Measured properties

Researchers measured ZnSnAs2 (F-43m, sphalerite, high-temperature, approximate, 298 K) and found that its band gap is 0.7 eV. When TiO2 (I41/amd, anatase, bulk, typical value) is measured, the band gap is 3.2 eV. When BaTiO3 is measured, the band gap is 3.3 eV. When C (diamond, natural diamond, 293 K) is measured, the band gap is 5.5 eV. When TiO2 (anatase, indirect) is measured, the band gap is 3.2 eV. When Ga2PbGeS6 (orthorhombic) is measured, the band gap is 2.6 eV. Researchers measured CdSe and found that its band gap is 1.8 eV. When CsCl is measured, the band gap is 8.1 eV. Researchers measured RbCl (film, absorption shoulder assigned to onset of band-to-band transitions, optical absorption) and found that its band gap is 8.2 eV. When C (diamond, approximate value, 298 K) is measured, the band gap is 5.5 eV. When CdSiAs2 (I-42d, chalcopyrite) is measured, the band gap is 1.5 eV. Researchers measured CsGeI3 (approximate value) and found that its band gap is 1.6 eV. Researchers measured InSb (298 K) and found that its band gap is 0.2 eV. Researchers measured CdTe (direct, 300 K) and found that its band gap is 1.4 eV. When Cu2ZnGeS4 (direct) is measured, the band gap is 2.0 eV. Researchers measured RuSbTe and found that its band gap is 0.5 eV.